Values from experiment

composition & method & density [kg/m³] \\
\hline
CaCO3 (R-3c, calcite) & experiment & 2712 \\
C0.65H0.35 (amorphous, film, a-C:H, ion beam sputtered in 88% H2) & experiment & 1530 \\
Ti2O3 (R-3c, corundum, calculated density) & experiment & 4486 \\
CdCl2 (298 K) & experiment & 4047 \\
BeO (hexagonal 6mm) & experiment & 3009 \\
Pr2Si2O7 (P41) & experiment & 5266 \\
Mg0.75Fe0.36Al1.90O4 (spinel (pleonaste)) & experiment & 3826 \\
Ca(OCl)2(H2O)3 & experiment & 2100 \\
Sm2O3 (Ia-3, cubic) & experiment & 7310 \\
Zn(NO3)2(H2O)4 & experiment & 2220 \\
Bi (polycrystal, 400 K) & experiment & 9750 \\
N (solid, 4.35 K) & experiment & 1035 \\
Po & experiment & 9320 \\
FeO(OH) (Pnma, α (goethite)) & experiment & 4270 \\
NiTi (typical commercial near-equiatomic alloy) & experiment & 6450 \\
Ru (293 K) & experiment & 12210 \\
CdS (hexagonal, 298 K) & experiment & 4819 \\
Si3N4 (ceramic, hot-pressed with MgO sintering aid, 298 K) & experiment & 3200 \\
NbC (298 K) & experiment & 7780 \\
NaHSO4 (298 K) & experiment & 2440 \\
Cu (273 K) & experiment & 8978 \\
CaH2 (orthorhombic, 298 K) & experiment & 1900 \\
LaH2 & experiment & 5120 \\
Mg (at STP) & experiment & 1740 \\